Measured properties

Ba0.98UO3 (powder, perovskite, pseudocubic cell, true symmetry orthorhombic) by measurement -> unit cell a = 4.39 Å
CeRh2 by measurement -> unit cell a = 7.541 Å
Yb (Fm-3m, ccp, 298 K) by measurement -> unit cell a = 5.48 Å
Ca3ZrNiGe3O12 (Ia-3d, garnet) by measurement -> unit cell a = 12.5 Å
Ag0.9698Ge0.0302 (α solid solution) by measurement -> unit cell a = 4.086 Å
Mg(NO3)2(H2O)4 (monoclinic) by measurement -> unit cell a = 15.71 Å, b = 9.015 Å, c = 12.77 Å
AlCr2C (P63/mmc, H phase) by measurement -> unit cell a = 2.86 Å, c = 12.82 Å
Sr(Ca0.33Sb0.67)O3 (Fm-3m, (NH4)3FeF6 structure, ordered perovskite) by measurement -> unit cell a = 8.17 Å
KHg11 (Pm-3m, BaHg11 type) by measurement -> unit cell a = 9.63 Å
Fe2SiO4 (olivine, Pbnm setting) by measurement -> unit cell a = 4.819 Å, b = 10.479 Å, c = 6.087 Å
CaHg (Pm-3m, CsCl type) by measurement -> unit cell a = 3.758 Å
Hg3S2Cl2 (α (corderoite), body-centred cubic) by measurement -> unit cell a = 8.925 Å